Values from experiment

Task: give the experimental result for Ag0.7645Cd0.2355 (298 K).
Answer: unit cell a = 4.139 Å

Task: give the experimental result for CaRb2P2O7.
Answer: unit cell a = 10.012 Å, b = 5.784 Å, c = 13.07 Å

Task: give the experimental result for La3Rh4Ge4 (U3Ni4Si4 type).
Answer: unit cell a = 4.175 Å, b = 4.241 Å, c = 25.234 Å

Task: give the experimental result for CdS (cF8).
Answer: unit cell a = 5.83 Å

Q: What unit cell has been measured for Ge4Bi2Te7 (trigonal)?
A: a = 4.259 Å.

Q: What unit cell has been measured for Ir2Ga1.8Ge1.2 (orthorhombic Ru2Ge3 type)?
A: a = 11.444 Å, b = 9.36 Å, c = 5.722 Å.

Task: give the experimental result for Mg2GeO4 (olivine).
Answer: unit cell a = 4.915 Å, b = 10.295 Å, c = 6.02 Å

Task: give the experimental result for AgInTe2 (I-42d, chalcopyrite).
Answer: unit cell a = 6.406 Å

Q: What unit cell has been measured for RuTe2 (Pa-3, pyrite)?
A: a = 6.391 Å.

Task: give the experimental result for Pb4O2(OH)2(SO3S) (sidpietersite).
Answer: unit cell a = 7.455 Å, b = 6.496 Å, c = 11.207 Å

Q: What unit cell has been measured for Pb5(SiO4)1.5(SO4)1.5Cl (P63/m, mattheddleite)?
A: a = 9.963 Å, c = 7.464 Å.

Q: What unit cell has been measured for BAs (F-43m, zincblende)?
A: a = 4.77 Å.

Q: What unit cell has been measured for Ti0.25Nb0.75C?
A: a = 4.42 Å.

Task: give the experimental result for Hg(CN)2 (I-42d, tetragonal).
Answer: unit cell a = 9.68 Å, c = 8.9 Å

Q: What unit cell has been measured for RbH2AsO4 (at the phase transition temperature, 110 K)?
A: a = 7.773 Å, c = 7.402 Å.

Q: What unit cell has been measured for AgSCN (monoclinic)?
A: a = 8.74 Å, b = 7.96 Å, c = 8.16 Å.

Q: What unit cell has been measured for W2As3 (monoclinic)?
A: a = 13.346 Å, b = 3.278 Å, c = 9.599 Å.

Task: give the experimental result for MoSi2 (P6222, CrSi2 type (C40), high-temperature).
Answer: unit cell c = 6.529 Å

Task: give the experimental result for U(In0.5As0.5)Ni4 (F-43m, UNi5 type).
Answer: unit cell a = 6.81 Å

Q: What unit cell has been measured for UNiGe2 (CeNiGe2 type, orthorhombic)?
A: a = 3.97 Å, b = 16.48 Å, c = 4.08 Å.

Q: What unit cell has been measured for Lu2Fe3O7 (P63/mmc, (2,1)-type)?
A: a = 3.452 Å.

Task: give the experimental result for Au0.246Zn0.754 (γ2, cubic, cubic cell with 32 atoms, structure probable).
Answer: unit cell a = 7.9 Å

Task: give the experimental result for RbNb6Cl12O2.
Answer: unit cell a = 6.81 Å, b = 11.67 Å, c = 12.509 Å

Task: give the experimental result for SrTiO3 (Pm-3m, powder, cubic perovskite, powder annealed at 1300 C).
Answer: unit cell a = 3.906 Å